compound, source, elastic constant C44 [GPa]
Cu (fcc), measured, 82